[experimental] Pb4(OH)4Pb(S2O3)3 (hexathioplumbite, hexagonal, calculated from X-ray cell): density = 5.5 g/cm³
[experimental] Ti0.596Nb0.404 (annealed 65 h at 1700 C): density = 6.2 g/cm³
[experimental] Ca3V2Si3O12 (goldmanite): density = 3.8 g/cm³
[experimental] Cs2MgSn3Se8 (orthorhombic, calculated from X-ray cell): density = 4.6 g/cm³
[experimental] MnCO3 (rhodochrosite, 294.3 K): density = 3.6 g/cm³
[experimental] CaHAsO4(H2O)2 (pharmacolite, natural crystals, 288 K): density = 2.7 g/cm³
[experimental] Ni9Sb2S8 (P4/mmm, tučekite): density = 6.1 g/cm³
[experimental] Gd(BrO3)3(H2O)9 (hexagonal): density = 2.9 g/cm³
[experimental] C (P63/mmc, hexagonal diamond, theoretical (X-ray) density): density = 3.5 g/cm³
[experimental] S (S20): density = 2 g/cm³
[experimental] P (white (yellow) phosphorus, 298 K): density = 1.8 g/cm³
[experimental] MgCaAl(PO4)2(OH)(H2O)4 (overite, orthorhombic): density = 2.5 g/cm³
[experimental] Ti (β, bcc, 1273 K): density = 4.3 g/cm³
[experimental] Te (given as specific gravity): density = 6.2 g/cm³
[experimental] P (red phosphorus, 293 K): density = 2.2 g/cm³
[experimental] PbF2: density = 7.8 g/cm³
[experimental] Cu3YS3 (P-3, trigonal): density = 4.9 g/cm³
[experimental] CdGeAs2 (crystalline): density = 5.6 g/cm³
[experimental] NaCaB5O9(H2O)8 (ulexite, calculated from cell): density = 2 g/cm³
[experimental] Si (773 K): density = 2.3 g/cm³
[experimental] (CaO)3(Al2O3)(CaCO3)(H2O)11: density = 2.1 g/cm³
[experimental] Ca6MnBe4(SiO4)2(Si2O7)2(OH)2 (Pnma, harstigite, measured density): density = 3.2 g/cm³
[experimental] AlFe24O6(PO4)17(OH)12(H2O)75 (cacoxenite, hexagonal): density = 2.3 g/cm³
[experimental] UO3 (triclinic): density = 8.7 g/cm³
[experimental] FeSO4(H2O) (szomolnokite, 298 K): density = 3 g/cm³
[experimental] KHF2: density = 2.4 g/cm³
[experimental] Ca2Zn(AsO4)2(H2O)2 (P21/c, zincroselite): density = 3.8 g/cm³
[experimental] USi2 (approximate): density = 8.5 g/cm³
[experimental] Se (γ (metallic)): density = 4.8 g/cm³